Reported measurements

compound, source, thermal conductivity [W/(m K)]
"AgSbSe2 (Fm-3m, rock-salt, approximate value, 300 K)", lab-measured, 0.4
"ThO2 (film, cross-plane, 0.174-0.396 um film on sapphire)", lab-measured, 0.67
Ta (300 K), lab-measured, 57.5
"Ti (highest-purity specimen, 100 K)", lab-measured, 31